Values from experiment

CuWO4 (298 K) | experimental | formation enthalpy -1025 kJ/mol
TaC0.961 (298 K) | experimental | formation enthalpy -135.3 kJ/mol
SnO (298 K) | experimental | formation enthalpy -285 kJ/mol
KAlSiO4 (kaliophilite, 298.15 K) | experimental | formation enthalpy -2121.9 kJ/mol
Pr(OH)3 (hexagonal) | experimental | formation enthalpy -1441 kJ/mol
K2O2 (298 K) | experimental | formation enthalpy -493.7 kJ/mol
CuBr (298 K) | experimental | formation enthalpy -105.02 kJ/mol
CuTlSe (298 K) | experimental | formation enthalpy -80.5 kJ/mol
SnI2 (monoclinic) | experimental | formation enthalpy -144 kJ/mol
CuS (P63/mmc, covellite, 298 K) | experimental | formation enthalpy -54.6 kJ/mol
Sn (gray, 298.15 K) | experimental | formation enthalpy -2 kJ/mol
PtO (298 K) | experimental | formation enthalpy -71.18 kJ/mol
(NH4)2SO4 (298 K) | experimental | formation enthalpy -1191.8 kJ/mol
Rb2S (298 K) | experimental | formation enthalpy -361 kJ/mol
TiO2 (tetragonal (β), 298 K) | experimental | formation enthalpy -938 kJ/mol
Mg3Bi2 | experimental | formation enthalpy -170.5 kJ/mol
CaFeSi2O6 (C2/c, hedenbergite, 298 K) | experimental | formation enthalpy -2839.9 kJ/mol
HIO3 (298 K) | experimental | formation enthalpy -231.8 kJ/mol
NaF (cubic, 298 K) | experimental | formation enthalpy -572.8 kJ/mol
(NH4)2PtCl4 (298 K) | experimental | formation enthalpy -803.3 kJ/mol
ZrB2 (P6/mmm) | experimental | formation enthalpy -308.78 kJ/mol
ZrO2 | experimental | formation enthalpy -1098.2 kJ/mol
CuS (P63/mmc, covellite, 298 K) | experimental | formation enthalpy -48.5 kJ/mol
KAl3(SO4)2(OH)6 (298.15 K) | experimental | formation enthalpy -5169.7 kJ/mol